[measured] Sr0.7La0.3Fe11.7Co0.3O19 (P63/mmc, M-type hexaferrite): unit cell = a = 5.89 Å, c = 23 Å
[measured] Na2Mg3Al2Si8O22(OH)2 (glaucophane, I2/m setting): unit cell = a = 9.76 Å
[measured] Ba2MgFeF9 (tetragonal): unit cell = a = 20.796 Å, c = 15.322 Å
[measured] CuS (P63/mmc, covellite): unit cell = a = 3.76 Å, c = 16.2 Å
[measured] Tl2Ba2Ca2Cu3O10 (tetragonal, oxygen content 10-x): unit cell = a = 3.85 Å, c = 35.73 Å
[measured] Nb3B4 (D7b): unit cell = a = 3.32 Å, b = 14.11 Å, c = 3.15 Å
[measured] K2CdSn2S6 (β, monoclinic): unit cell = a = 7.516 Å, b = 16.145 Å, c = 10.224 Å
[measured] Cs2AgAuCl6 (Pm-3m, perovskite): unit cell = a = 5.33 Å
[measured] Th2.22Co8.52Fe8.04 (R-3m, powder, rhombohedral R2M17 (Th2Zn17 type), about 50 degrees above Curie temperature; refined composition): unit cell = a = 8.521 Å, c = 12.441 Å
[measured] Bi2Sr2CaCu2O8 (orthorhombic Bi-2212): unit cell = b = 5.415 Å
[measured] SnTe: unit cell = a = 6.33 Å
[measured] Ni(OH)2 (P-3m1, brucite type): unit cell = c = 4.605 Å
[measured] Rb3As7 (Fm-3m, plastic, cF40, 673 K): unit cell = a = 11.36 Å
[measured] TaCl5 (NbCl5 type, monoclinic): unit cell = a = 18.3 Å, b = 17.96 Å, c = 5.888 Å
[measured] CuCrTiS4 (Fd-3m, spinel): unit cell = a = 9.95 Å
[measured] Y4Co4Ga (B2/m setting, unique axis c): unit cell = a = 10.233 Å, b = 8.811 Å, c = 4.115 Å